Laboratory data

- Si (n-type, 298 K): thermal conductivity (measured) 1.56 W/(cm K)
- C (Fd-3m, diamond, 90 K): thermal conductivity (measured) 100 W/(cm K)